Values from experiment

Experiments find that KF (Fm-3m, NaCl type, 298 K) has a standard entropy of 66.5 J/(mol K). Experiments find that TlI (298.15 K) has a standard entropy of 123 J/(mol K). Experiments find that NaAlSi2O6 (jadeite, 298 K) has a standard entropy of 133.4 J/(mol K). Experiment gives PbBr2 (orthorhombic, 298 K) a standard entropy of 161.5 J/(mol K). Experiment gives Nb (Im-3m, bcc, 298 K) a standard entropy of 36.5 J/(mol K). Experiment gives BaF2 (Fm-3m, fluorite, 298 K) a standard entropy of 92.6 J/(mol K). Experiments find that Al2O3 (corundum, 298 K) has a standard entropy of 50.9 J/(mol K). Experiment gives Ta2O5 (orthorhombic, 298 K) a standard entropy of 143.1 J/(mol K). Experiments find that Sb2S3 (black, orthorhombic, 298 K) has a standard entropy of 182 J/(mol K). Experiment gives Ca3Si2O7 (rankinite, 298.15 K) a standard entropy of 210.6 J/(mol K). Experiments find that HgO (red form, 298.15 K) has a standard entropy of 71.9 J/(mol K). Experiments find that KCN (298 K) has a standard entropy of 128.5 J/(mol K). Experiment gives TeCl4 (298 K) a standard entropy of 200.83 J/(mol K). Experiment gives Sb2O4 (298 K) a standard entropy of 127.2 J/(mol K). Experiments find that HgBr2 (orthorhombic, 298.15 K) has a standard entropy of 167 J/(mol K). Experiments find that FeCl3 (298.15 K) has a standard entropy of 142.2 J/(mol K). Experiments find that NaO2 (cubic, 298 K) has a standard entropy of 116 J/(mol K). Experiment gives MgSO3(H2O)6 (trigonal, 298 K) a standard entropy of 351 J/(mol K). Experiment gives CaS (Fm-3m, oldhamite, 298 K) a standard entropy of 56.7 J/(mol K). Experiments find that SrCO3 (298 K) has a standard entropy of 97.07 J/(mol K). Experiments find that HgCl2 (298 K) has a standard entropy of 140.1 J/(mol K). Experiments find that MgCl2 (298 K) has a standard entropy of 89.54 J/(mol K). Experiments find that B (β, 298.15 K) has a standard entropy of 5.86 J/(mol K). Experiments find that MgCO3 (298 K) has a standard entropy of 65.69 J/(mol K).